Fe (ferrite, for Cr) by measurement -> diffusion prefactor D0 2.4 cm²/s
Nb (for N, 473 to 1873 K) by measurement -> diffusion prefactor D0 0.098 cm²/s
Si (neutral-vacancy component of diffusivity, for Bi) by measurement -> diffusion prefactor D0 1.08 cm²/s
Fe (bcc, for Fe) by measurement -> diffusion prefactor D0 2.01 cm²/s
PbS (for Ni) by measurement -> diffusion prefactor D0 17.8 cm²/s
Fe (α, for H, 342 to 619 K) by measurement -> diffusion prefactor D0 0.00101 cm²/s
Mo (polycrystal, for Mo, 2173 to 2353 K) by measurement -> diffusion prefactor D0 0.38 cm²/s
Si (interstitial impurity, for Fe) by measurement -> diffusion prefactor D0 0.0062 cm²/s
Si (interstitial oxygen, normal diffusion; combined internal friction, stress-induced dichroism and diffused profiles, for O) by measurement -> diffusion prefactor D0 0.13 cm²/s
Fe2O3 (lattice diffusion, for O) by measurement -> diffusion prefactor D0 2 cm²/s
In (for In, 323 to 428 K) by measurement -> diffusion prefactor D0 1.02 cm²/s
W (bcc, self-diffusion, for W) by measurement -> diffusion prefactor D0 1.88 cm²/s
Fe (Fm-3m, polycrystal, γ, for Co, 1409 to 1633 K) by measurement -> diffusion prefactor D0 1 cm²/s
Be (for Al, 1068 to 1356 K) by measurement -> diffusion prefactor D0 1 cm²/s
FeTiO3 (ilmenite, implanted 4He, for He, 1273 K) by measurement -> diffusion prefactor D0 4.97e-11 cm²/s
Pb (for In) by measurement -> diffusion prefactor D0 2.2 cm²/s